As2S3 (amorphous, fiber glass) by measurement -> refractive index 2.4
Ge (Fd-3m, at 10600 nm, diamond cubic) by measurement -> refractive index 4
MgF2 (polycrystal, at 500 nm) by measurement -> refractive index 1.4
Co (at 442 nm, in the basal plane) by measurement -> refractive index 1.7
(NH4)2O(B2O3)5(H2O)5 (at 589 nm, ammonioborite, single tabulated index) by measurement -> refractive index 1.5
BeAl2O4 (at 589 nm, chrysoberyl (alexandrite), greatest principal value) by measurement -> refractive index 1.8
Si3O6(H2O) (at 589 nm, silhydrite) by measurement -> refractive index 1.5
Ca4.804Mn0.720Fe0.472Mg0.029Al0.182Si5.850O18 (at 589 nm, bustamite, middle principal value) by measurement -> refractive index 1.7
KCl (at 2000 nm) by measurement -> refractive index 1.5
CaSiO3 (at 589 nm, parawollastonite, natural, near-ideal composition, middle principal value) by measurement -> refractive index 1.6
LiTaO3 (at 632.8 nm, along c, 293 K) by measurement -> refractive index 2.2
K2S2O6 (trigonal 32, in the basal plane) by measurement -> refractive index 1.5
SiO2 (at 589.3 nm, quartz) by measurement -> refractive index 1.5
CaMn3FeSi5O15 (P-1, at 589 nm, ferrorhodonite, natural sample, slightly off ideal composition, least principal value) by measurement -> refractive index 1.7
GaAs (at 900 nm) by measurement -> refractive index 3.5
Al(NO3)3(H2O)9 (at 589 nm, single value for a biaxial crystal) by measurement -> refractive index 1.5
MnPO4 (at 589 nm, purpurite, least principal value) by measurement -> refractive index 1.9
SiO2 (amorphous, film, at 546 nm, thermal oxide, high-pressure wet oxidation) by measurement -> refractive index 1.5
Al2SiO4F2 (Pnma, at 589 nm, topaz, natural colorless Brazilian crystal, middle principal value) by measurement -> refractive index 1.6
Fe2O3 (R-3c, at 589 nm, hematite, along c, 298 K) by measurement -> refractive index 2.9
NaCa2Al5Si5O20(H2O)6 (at 589 nm, thomsonite, greatest principal value) by measurement -> refractive index 1.5
CdTe (at 23350 nm) by measurement -> refractive index 2.6
P2O5 (at 589 nm, M form, along c) by measurement -> refractive index 1.5
Ca(IO3)2(H2O)6 (at 530 nm, along c, 298 K) by measurement -> refractive index 1.7